Task: give the experimental result for Si3N4 (ceramic, hot-isostatic pressed, commercial grade).
Answer: Poisson's ratio 0.27

Q: What Poisson's ratio has been measured for B4C (ceramic)?
A: 0.165.